BiI3 by measurement -> melting point 683 K
TaBr5 (monoclinic) by measurement -> melting point 539 K
MnSiO3 by measurement -> melting point 1560 K
GaTe (maximum melting temperature) by measurement -> melting point 1120 K
HfCl4 (under own vapour pressure above 1 atm) by measurement -> melting point 705 K
Al2O3 (ceramic) by measurement -> melting point 2290 K
CuGaTe2 (I-42d, chalcopyrite) by measurement -> melting point 1140 K
Cu3AsS4 (may be onset of peritectic decomposition) by measurement -> melting point 923 K
K2CaSiO4 by measurement -> melting point 1900 K
PbO (β orthorhombic) by measurement -> melting point 1160 K
KHSO4 by measurement -> melting point 488 K
Ni3S2 by measurement -> melting point 1060 K
Zn(NO3)2(H2O)6 (congruent) by measurement -> melting point 310 K
Y2Te3 (cubic, column does not distinguish melting from decomposition) by measurement -> melting point 1800 K
Ca2P2O7 (SOL-B) by measurement -> melting point 1630 K
RbI by measurement -> melting point 915 K